{"formula": "U", "source": "experimental", "melting point [K]": 1400}
{"formula": "HgTe (maximum melting point, under Hg pressure of 13.6 atm)", "source": "experimental", "melting point [K]": 941}
{"formula": "UBi2 (incongruent, peritectic)", "source": "experimental", "melting point [K]": 1283}
{"formula": "Kr (solid, triple point, 549 mm Hg)", "source": "experimental", "melting point [K]": 115.95}